Laboratory data

## MnO2 (P42/mnm, at 370 nm, pyrolusite, unpolarised light, mean over natural mineral samples)
Measured results
reflectance: 27.8 %

## Fe (at 546 nm)
Measured results
reflectance: 57.7 %

## C (Fd-3m, at 124 nm, diamond)
Measured results
reflectance: 35.5 %

## Cd (at 700 nm, polished surface, 293 K)
Measured results
reflectance: 75 %